Cu (hard (cold-worked) metal, 293 K) was studied experimentally, and its resistivity equals 1.7 μΩ cm.

U (α, along [100], 273 K) was studied experimentally, and its resistivity equals 39.4 μΩ cm.

As measured, Ag (ideal resistivity, 150 K) is found to have a resistivity of 0.72 μΩ cm.

As measured, Gd (P63/mmc, hcp, in the basal plane, 300 K) is found to have a resistivity of 131 μΩ cm.